Table 6. Band-gap energy of some solids
Material	E_g (eV)
AuAl₂	0
AuAl	0